Measured properties

## Co
Experimental results
heat of fusion: 16 kJ/mol

## Ne (solid)
Experimental results
heat of fusion: 0.34 kJ/mol

## LiNO3
Experimental results
heat of fusion: 25 kJ/mol

## Mg2Al4Si5O18 (metastable congruent melting, 1740 K)
Experimental results
heat of fusion: 346 kJ/mol

## Zr
Experimental results
heat of fusion: 19 kJ/mol

## Ge
Experimental results
heat of fusion: 37 kJ/mol

## KCl
Experimental results
heat of fusion: 27 kJ/mol

## MoO3 (nonstoichiometric compound)
Experimental results
heat of fusion: 52 kJ/mol

## CaSO4
Experimental results
heat of fusion: 25 kJ/mol

## Na2CO3
Experimental results
heat of fusion: 30 kJ/mol

## LaBr3
Experimental results
heat of fusion: 54 kJ/mol

## K (Im-3m, bcc)
Experimental results
heat of fusion: 2.3 kJ/mol

## OsO4 (white)
Experimental results
heat of fusion: 9.6 kJ/mol

## Se
Experimental results
heat of fusion: 5.9 kJ/mol

## Mg2Si (Fm-3m, fluorite)
Experimental results
heat of fusion: 86 kJ/mol

## K2O2
Experimental results
heat of fusion: 29 kJ/mol